Laboratory data

composition	density (measured) [g/cm³]
Cu(UO2)2(PO4)2(H2O)8 (P4/n, metatorbernite, calculated from the unit cell)	3.7
Mg2Al4SiO10 (P21/c, sapphirine, 298 K)	3.5
SrCo0.5Os0.5O3 (perovskite, from unit-cell volume)	7.1
FePO4(H2O)2 (Pbca, strengite, measured specific gravity, natural mineral)	2.9
In5Sn8Sb13Se35 (calculated from X-ray cell)	6
NaCa2Al2(AsO4)2F4(OH)2(H2O) (esperanzaite, monoclinic, calculated from X-ray cell)	3.4
CaC2 (specific gravity)	2.2
C (graphite, printed as specific gravity)	2.2
MnO2 (P42/mnm, pyrolusite)	5.1
Mg0.88Fe0.12SiO3 (orthopyroxene)	3.3
CoAs2.95 (Im-3, skutterudite, 298 K)	6.7
Ca5(PO4)3F (P63/m, fluorapatite, from X-ray cell)	3.2
BaO2 (tetragonal)	5.4
Ge (Fd-3m, diamond, solid at the melting point, 1210 K)	5.3
Ca(UO2)2Si6O15(H2O)5 (haiweeite, printed as specific gravity)	3.1
N2 (solid, solid state)	1
NiSO4(H2O)6 (retgersite, synthetic)	2.1
Na22K(SO4)9(CO3)2Cl (P63/m, hanksite)	2.6
U (Im-3m, γ, bcc, 1123 K)	18
TiB2 (fiber)	4.5
GaF3	4.5
TiO2 (I41/amd, anatase, 298 K)	3.8
PuTe (Fm-3m, NaCl type)	10
LiNH2 (tetragonal)	1.2